Values from experiment

Measurements on KCl (isotropic average from single-crystal constants, 300 K) yield a transverse speed of sound of 2.19 km/s.
Measurements on (ZrO2)0.88(Y2O3)0.12 (Fm-3m, fluorite, Hill average from single-crystal constants, 298 K) yield a transverse speed of sound of 3.808 km/s.
By experiment, one obtains for Mg2GeO4 (Fd-3m, polycrystal, spinel) a transverse speed of sound of 4.9 km/s.
Measurements on (Y2O3)0.91(ThO2)0.09 (polycrystal, cubic, 298 K) yield a transverse speed of sound of 3.617 km/s.
By experiment, one obtains for Mg1.86Fe0.14SiO4 (olivine, displacement along [001], along [010]) a transverse speed of sound of 4.418 km/s.
Measurements on CaSO4 (anhydrite, isotropic polycrystalline average) yield a transverse speed of sound of 3.37 km/s.
Measurements on Cu3AsS4 (298 K) yield a transverse speed of sound of 3.3 km/s.
Measurements on CsCl (Pm-3m, CsCl type, Hill average from single-crystal constants, 293 K) yield a transverse speed of sound of 1.576 km/s.
By experiment, one obtains for PbMoO4 (Hill average from single-crystal elastic constants, 298 K) a transverse speed of sound of 1.876 km/s.
Measurements on PbF2 (Fm-3m, fluorite, Hill average of single-crystal elastic constants, 298 K) yield a transverse speed of sound of 1.7 km/s.
Measurements on NaI (along [100], 293 K) yield a transverse speed of sound of 1.42 km/s.
Measurements on Ni (polarised along [1-10], along [110], 293 K) yield a transverse speed of sound of 2.36 km/s.
Measurements on LiNbO3 (fast shear wave, along a) yield a transverse speed of sound of 4.79 km/s.
By experiment, one obtains for Y3Al5O12 (Ia-3d, garnet) a transverse speed of sound of 5.03 km/s.
Measurements on CaO (Fm-3m, polycrystal, rock salt) yield a transverse speed of sound of 4.93 km/s.
Measurements on GaAs (polarized along [1-10], along [110], 293 K) yield a transverse speed of sound of 2.47 km/s.
Measurements on CoO (Fm-3m, rock salt, Hill average from single-crystal constants, 300 K) yield a transverse speed of sound of 3.343 km/s.
Measurements on BaSO4 (barite) yield a transverse speed of sound of 2.22 km/s.
By experiment, one obtains for RbMnF3 (Pm-3m, cubic perovskite, Hill average of single-crystal elastic constants, 295 K) a transverse speed of sound of 2.811 km/s.
Measurements on CaGeO3 (garnet) yield a transverse speed of sound of 3.91 km/s.
By experiment, one obtains for MnSi (polarised along [00-1], along [110], 6.5 K) a transverse speed of sound of 4.61 km/s.
By experiment, one obtains for KMg3AlSi3O10(OH)2 (phlogopite, displacement along [010]; density 2.82 g/cm3, along [100]) a transverse speed of sound of 5.05 km/s.
By experiment, one obtains for SrF2 (cubic, polarised along [001], along [110], 298 K) a transverse speed of sound of 2.9 km/s.
Measurements on (Mg0.48Fe0.52)2SiO4 (hortonolite) yield a transverse speed of sound of 3.79 km/s.
Measurements on NaAlSi3O8 (albite) yield a transverse speed of sound of 3.75 km/s.
By experiment, one obtains for KAl3Si3O10(OH)2 (muscovite, displacement along [100], along [001]) a transverse speed of sound of 2.03 km/s.
Measurements on H2O (hexagonal ice, along c, 268 K) yield a transverse speed of sound of 1.84 km/s.
By experiment, one obtains for Ni (polycrystal) a transverse speed of sound of 2.989 km/s.
By experiment, one obtains for Pb0.71Sn0.29Te (Fm-3m, NaCl type, polarised along [1-10], along [110], 298 K) a transverse speed of sound of 2.6 km/s.
By experiment, one obtains for MgF2 (along [100]) a transverse speed of sound of 4.22 km/s.
By experiment, one obtains for Mg2SiO4 (forsterite, displacement along [100], along [001]) a transverse speed of sound of 5.029 km/s.
Measurements on SnO2 (cassiterite) yield a transverse speed of sound of 3.4 km/s.